Experimental results

## La0.7Ca0.3Cr0.85Co0.05Fe0.05Ni0.05O3
Experimental results
linear thermal expansion coefficient: 10.8 10⁻⁶/K

## Cu (673 K)
Experimental results
linear thermal expansion coefficient: 21.35 10⁻⁶/K

## Ge (Fd-3m, diamond cubic, 298 K)
Experimental results
linear thermal expansion coefficient: 5.75 10⁻⁶/K

## Al2SiO5 (kyanite, natural sample, along a, 298 to 1073 K)
Experimental results
linear thermal expansion coefficient: 7.7 10⁻⁶/K

## LiYF4 (tetragonal, along c)
Experimental results
linear thermal expansion coefficient: 8.3 10⁻⁶/K

## Ca3Mn2O7 (uniaxial, along one axis only, 250 to 350 K)
Experimental results
linear thermal expansion coefficient: -3.6 10⁻⁶/K

## LaMnO3 (undoped, 308 to 1373 K)
Experimental results
linear thermal expansion coefficient: 11.2 10⁻⁶/K

## ZnO (298 to 1473 K)
Experimental results
linear thermal expansion coefficient: 7 10⁻⁶/K

## Mg2SiO4 (ceramic, forsterite, typical insulator ceramic)
Experimental results
linear thermal expansion coefficient: 10.6 10⁻⁶/K

## Cu (200 to 294 K)
Experimental results
linear thermal expansion coefficient: 16.2 10⁻⁶/K

## Al2O3 (ceramic, 99.5% pure sintered)
Experimental results
linear thermal expansion coefficient: 7.8 10⁻⁶/K

## CaSO4(H2O)2 (principal expansion coefficient, along principal axis 1)
Experimental results
linear thermal expansion coefficient: 29 10⁻⁶/K

## Zn (polycrystal, 99.95% Zn, rolled, soft temper, 296 K)
Experimental results
linear thermal expansion coefficient: 39.5 10⁻⁶/K

## HfC (face-centred cubic)
Experimental results
linear thermal expansion coefficient: 6.73 10⁻⁶/K

## ZnTe (298 K)
Experimental results
linear thermal expansion coefficient: 8.33 10⁻⁶/K

## UP2O7 (mean linear coefficient, 873 to 1773 K)
Experimental results
linear thermal expansion coefficient: -6.3 10⁻⁶/K

## SiC (ceramic, sintered, density 3.13 g/cm3, 293 to 373 K)
Experimental results
linear thermal expansion coefficient: 3 10⁻⁶/K

## Zn (P63/mmc, hcp, along c, 273 to 373 K)
Experimental results
linear thermal expansion coefficient: 61.5 10⁻⁶/K

## W (1500 K)
Experimental results
linear thermal expansion coefficient: 5.5 10⁻⁶/K

## NaClO3 (430 K)
Experimental results
linear thermal expansion coefficient: 57.27 10⁻⁶/K

## UN (298 to 1473 K)
Experimental results
linear thermal expansion coefficient: 9.7 10⁻⁶/K

## Ir (mean, mostly over 0-100 C)
Experimental results
linear thermal expansion coefficient: 6.58 10⁻⁶/K

## SiO2 (cristobalite, cubic, 493 to 543 K)
Experimental results
linear thermal expansion coefficient: 9 10⁻⁶/K

## InP (F-43m, zincblende, 300 K)
Experimental results
linear thermal expansion coefficient: 5 10⁻⁶/K